Laboratory data

| compound | resistivity [μΩ cm], experimental |
|---|---|
| Pb (approximate value) | 21 |
| Na (293 K) | 4.7 |
| Fe (ingot iron, commercial purity) | 9 |
| Ta0.958Mo0.042 (polycrystal, powder metallurgy wire, annealed at 2600 C) | 16.8 |
| Mo (Im-3m, bcc, 1800 K) | 47.2 |
| Ce (γ (cubic), 298 K) | 74.4 |
| Ir (fcc, 293 K) | 5.1 |
| Cu9Al4 (γ2, body-centred cubic, 293 K) | 21 |
| W (film, chip interconnect film, typical value) | 10 |
| WTe2 (Pmn21, polycrystal, orthorhombic) | 1500 |
| In (face-centered tetragonal, 273 K) | 8.37 |
| Bi (film) | 351 |
| Sn (polycrystal, 373.2 K) | 15.8 |
| Pt (annealed, high-purity grade, 273 K) | 9.81 |
| La (291 K) | 59.8 |
| Tm (hcp) | 79 |